NaAlSi2O6 (jadeite, relative density of natural mineral) by measurement -> density 3.4 g/cm³
Tl4Fe(CN)6(H2O)2 (triclinic) by measurement -> density 4.641 g/cm³
HfN (Fm-3m, B1, calculated from X-ray lattice constant) by measurement -> density 13.94 g/cm³
CuErPbS3 (orthorhombic, calculated from X-ray cell) by measurement -> density 6.9 g/cm³